[experimental] Cr2NiS4 (C2/m): magnetic order = antiferromagnetic
[experimental] ThCo2Ge2 (I4/mmm, ThCr2Si2 type, Co moments only): magnetic order = ferromagnetic